Measured properties

formula & method & saturation moment per atom [μB] \\
\hline
Mn2Sb (Cu2Sb type, per Mn atom) & experiment & 0.936 \\
Ga0.92Mn0.08As (cubic) & experiment & 0.14 \\